Reported measurements

Ag0.91Au0.09 (4d3/2, for Au) was studied experimentally, and its core-level binding energy equals 353 eV. As measured, U (5d5/2, for U) is found to have a core-level binding energy of 93.7 eV. ZnO (Zn 3d, for Zn) was studied experimentally, and its core-level binding energy equals 10 eV. As measured, I (4d5/2, for I) is found to have a core-level binding energy of 50 eV. As measured, W (4f5/2, for W) is found to have a core-level binding energy of 34 eV. NaNbO3 (powder, orthorhombic, 1s, for Na) was studied experimentally, and its core-level binding energy equals 1071.4 eV. Pr6O11 (O 1s main peak, after Xe-ion sputtering, C 1s at 284.6 eV, for O) was studied experimentally, and its core-level binding energy equals 530 eV. Si (2p3/2, for Si) was studied experimentally, and its core-level binding energy equals 99.5 eV.